Reported measurements

In the laboratory, Cu0.9Ni0.1Cr2O4 (spinel, Ni2+ at tetrahedral site, for Ni, 5 K) shows a hyperfine field of 80 T.
In the laboratory, YCo11.8Fe0.2B6 (18h site, sextet h2, for Fe, 4.2 K) shows a hyperfine field of 15.3 T.
According to lab measurements, Yb2Cu2O5 (powder, lower-field Yb site, for Yb, 4.5 K) has a hyperfine field of 119 T.
In the laboratory, Fe5Ge3 (P63/mmc, β, B8_2, 2c site, for Fe, 298 K) shows a hyperfine field of 21.1 T.
According to lab measurements, BaFe10Mn2O19 (powder, hexaferrite, 12k site, component 1, for Fe, 300 K) has a hyperfine field of 41.2 T.
According to lab measurements, Fe2O3 (maghemite (γ), for Fe, 300 K) has a hyperfine field of 50.3 T.
In the laboratory, Fe0.83Si0.17 (Fe with 0 Si nearest neighbours, for Fe) shows a hyperfine field of 32.02 T.
In the laboratory, Fe1.80Sn0.20O3 (powder, corundum-related alpha-Fe2O3 type, smaller-field sextet of two, for Fe, 600 K) shows a hyperfine field of 30 T.